Laboratory data

According to lab measurements, Al2O3 (density 3800 kg/m3, not fully dense) has a Young's modulus of 380 GPa.